BaSr4Nb4O15 (ceramic, at microwave frequencies) by measurement -> static permittivity 45